{"formula": "Zn", "source": "lab-measured", "melting point [K]": 692}
{"formula": "NaOCN", "source": "lab-measured", "melting point [K]": 823}
{"formula": "SbCl3 (I)", "source": "lab-measured", "melting point [K]": 347}
{"formula": "S (crystal I)", "source": "lab-measured", "melting point [K]": 388}
{"formula": "Zn3P2 (tetragonal)", "source": "lab-measured", "melting point [K]": 1510}
{"formula": "DyB66 (uncertainty 100 K)", "source": "lab-measured", "melting point [K]": 2420}
{"formula": "PbO", "source": "lab-measured", "melting point [K]": 1160}
{"formula": "BF3 (orthorhombic)", "source": "lab-measured", "melting point [K]": 145}
{"formula": "Sn3As2", "source": "lab-measured", "melting point [K]": 870}
{"formula": "WC", "source": "lab-measured", "melting point [K]": 3050}
{"formula": "UAl2 (cubic, melting or decomposition, not distinguished)", "source": "lab-measured", "melting point [K]": 1860}
{"formula": "WO3 (β)", "source": "lab-measured", "melting point [K]": 1740}
{"formula": "KI", "source": "lab-measured", "melting point [K]": 959}
{"formula": "SnBr2 (rhombic)", "source": "lab-measured", "melting point [K]": 505}
{"formula": "Al2O3 (hexagonal)", "source": "lab-measured", "melting point [K]": 2330}
{"formula": "Ag2Se (cubic (B23))", "source": "lab-measured", "melting point [K]": 1160}